Laboratory data

Mg(OH)2 (hexagonal) by measurement -> unit cell c = 4.78 Å
CoF3 (DO12) by measurement -> unit cell a = 5.07 Å, c = 13.3 Å
SmOs4Sb12 (Im-3, filled skutterudite) by measurement -> unit cell a = 9.301 Å
BaF2 (orthorhombic) by measurement -> unit cell a = 6.713 Å, b = 7.925 Å, c = 4.047 Å
NaCa4Al3Si5O19 (sarcolite) by measurement -> unit cell a = 12.43 Å, c = 15.59 Å
PbSiO3 (alamosite) by measurement -> unit cell a = 11.23 Å, b = 7.08 Å, c = 12.26 Å
Fe3Ga1.15Sb0.85 (hexagonal) by measurement -> unit cell a = 4.094 Å, c = 5.084 Å
MnO2 (ramsdellite) by measurement -> unit cell b = 9.27 Å
EuNbO3 (orthorhombic perovskite) by measurement -> unit cell a = 5.67 Å, b = 8.016 Å, c = 5.686 Å
Cu2SiS3 (monoclinic) by measurement -> unit cell c = 6.275 Å
Cu2Se (fcc, 443 K) by measurement -> unit cell a = 5.85 Å
Pb(In0.5Nb0.5)O3 by measurement -> unit cell a = 4.11 Å